- Pb0.92La0.08(Zr0.52Ti0.48)O3 (film, relaxor thin film): breakdown field (measured) 2180 kV/cm
- Bi1.5Zn0.9Nb1.35Ta0.15O6.9 (film): breakdown field (measured) 3800 kV/cm